Laboratory data

According to lab measurements, MnTe2 (pyrite) has a bulk modulus of 32.4 GPa.
According to lab measurements, La (300 K) has a bulk modulus of 30.3 GPa.
In the laboratory, KCl (Fm-3m, rock salt, adiabatic, 295 K) shows a bulk modulus of 18.15 GPa.
According to lab measurements, MgGeO3 (R-3, powder, ilmenite, isothermal) has a bulk modulus of 195 GPa.
According to lab measurements, Cs (298 K) has a bulk modulus of 1.63 GPa.
In the laboratory, (NO)NO3 (ionic nitrosonium nitrate, zero-pressure value from equation of state) shows a bulk modulus of 45 GPa.
In the laboratory, YH3 (hcp, pressure derivative 5.0) shows a bulk modulus of 71.9 GPa.
According to lab measurements, HgAl2Se4 (defect chalcopyrite) has a bulk modulus of 66 GPa.
According to lab measurements, Cu (isothermal) has a bulk modulus of 137 GPa.
In the laboratory, Au (zero-temperature value, 0 K) shows a bulk modulus of 180.3 GPa.
In the laboratory, Na (adiabatic, 195 K) shows a bulk modulus of 7.25 GPa.
In the laboratory, Pb (Fm-3m, fcc) shows a bulk modulus of 43 GPa.
According to lab measurements, PbS (polycrystal, cubic, polycrystal average from single-crystal data, 293 K) has a bulk modulus of 62 GPa.
According to lab measurements, Mg3Al2Si3O12 (pyrope, natural sample, K' fixed at 4, 300 K) has a bulk modulus of 179 GPa.
In the laboratory, InSe (powder, monoclinic, metastable phase, equation of state fit) shows a bulk modulus of 44 GPa.
According to lab measurements, Ne (Fm-3m, fcc, low temperature) has a bulk modulus of 1.09 GPa.
In the laboratory, Pb (approximate) shows a bulk modulus of 50 GPa.
According to lab measurements, InAs (Fm-3m, rock-salt, high-pressure phase, extrapolated to zero pressure) has a bulk modulus of 40.6 GPa.
In the laboratory, InAs shows a bulk modulus of 57.94 GPa.
According to lab measurements, Tm (hexagonal) has a bulk modulus of 44.5 GPa.
In the laboratory, RbCl (from single-crystal elastic constants, 90 K) shows a bulk modulus of 18.8 GPa.
In the laboratory, KCl (298 K) shows a bulk modulus of 18.2 GPa.
According to lab measurements, HgO has a bulk modulus of 44 GPa.
In the laboratory, U shows a bulk modulus of 100 GPa.
According to lab measurements, KNa3Al4Si4O16 (nepheline, hexagonal, adiabatic, Hill average of single-crystal stiffnesses, 298 K) has a bulk modulus of 49.3 GPa.
According to lab measurements, CaTe (Fm-3m, NaCl type, mean cation polyhedral modulus, equals crystal's by symmetry) has a bulk modulus of 42 GPa.
According to lab measurements, Mg0.6Fe0.4O (powder, magnesiowustite, isothermal) has a bulk modulus of 157 GPa.
According to lab measurements, Mg2SiO4 (ringwoodite, isothermal, 298 K) has a bulk modulus of 184 GPa.
According to lab measurements, Mo (from measured single-crystal stiffnesses, 300 K) has a bulk modulus of 268.3 GPa.
In the laboratory, Fe2SiO4 (Fd-3m, spinel) shows a bulk modulus of 192 GPa.
According to lab measurements, CaF2 (from single-crystal elastic constants, 300 K) has a bulk modulus of 90 GPa.
According to lab measurements, Ti0.6Nb0.4 (Im-3m, β (bcc), from single-crystal elastic constants) has a bulk modulus of 126.6 GPa.